Experimental results

compound, source, density [g/cm³]
"BaSn2S3 (powder, α, orthorhombic, calculated from X-ray cell)", experimental, 5.055
MgCO3 (magnesite), experimental, 3.0095
"CdCe2S4 (I-43d, Th3P4 type)", experimental, 5.27
Ir (native mineral), experimental, 22.7
"MgAlBO4 (Pnma, sinhalite)", experimental, 3.42
SiO2 (α-cristobalite (low cristobalite)), experimental, 2.32
"Pb5Sb8S17 (C2/c, plagionite, calculated from X-ray cell)", experimental, 5.59
"Yb (Fm-3m, fcc, 298 K)", experimental, 6.9654
"KAlSiO4 (kaliophilite, synthetic, 298 K)", experimental, 2.641
"PdS (P42/m, B34)", experimental, 6.6
"Rb4Ag4Sn2(P2Se6)3 (monoclinic, calculated from X-ray cell, 148 K)", experimental, 4.639
"CaAl2Si2O7(OH)2(H2O) (lawsonite, printed as specific gravity)", experimental, 3.1